Reported measurements

[experimental] BaSO4 (at 589 nm, barite, approximate value): birefringence = 0.012
[experimental] Ca2Al2Si3O10(OH)2 (at 589 nm, prehnite): birefringence = 0.025
[experimental] CaCO3 (R-3c, at 400 nm, calcite): birefringence = 0.184
[experimental] MgAl2(PO4)2(OH)2 (lazulite, approximate value, natural mineral): birefringence = 0.031
[experimental] BaSO4 (Pnma, at 589 nm, barite): birefringence = 0.012
[experimental] Al2SiO4F2 (at 589 nm, topaz, maximum birefringence): birefringence = 0.01
[experimental] Ca6Si2(OH)12(CO3)2(SO4)2(H2O)24 (at 589 nm, thaumasite): birefringence = 0.036
[experimental] Al2SiO5 (Pnma, sillimanite): birefringence = 0.019
[experimental] MgSiO3 (P21/c, at 589 nm, clinoenstatite): birefringence = 0.009
[experimental] Al2O3 (R-3c, corundum, ruby and sapphire varieties): birefringence = 0.008
[experimental] CaCO3 (R-3c, calcite, extreme red light): birefringence = 0.167
[experimental] CaSO4(H2O)2 (at 850 nm, gypsum, gamma minus alpha, 290 K): birefringence = 0.00873
[experimental] KH2PO4 (I-42d, at 532 nm): birefringence = 0.0418
[experimental] CdSe (P63mc, wurtzite, group birefringence of THz pulse, about 0.2-1.7 THz, ne > no): birefringence = 0.1058
[experimental] Cu2Cl(OH)3 (at 589 nm, paratacamite): birefringence = 0.005
[experimental] LiAlSi4O10 (at 589 nm, petalite): birefringence = 0.012
[experimental] Al2SiO5 (at 589 nm, sillimanite): birefringence = 0.022
[experimental] CdS (at 600 nm): birefringence = 0.018
[experimental] CaMgSiO4 (at 589 nm, monticellite): birefringence = 0.02
[experimental] BaSO4 (Pnma, baryte, approximate, maximum birefringence): birefringence = 0.012
[experimental] ZnGeP2 (I-42d, chalcopyrite, approximate): birefringence = 0.04
[experimental] YVO4 (at 589 nm, tetragonal): birefringence = 0.23
[experimental] Al2Si2O5(OH)4 (at 589 nm, kaolinite): birefringence = 0.008
[experimental] ZnO (zinc white pigment): birefringence = 0.02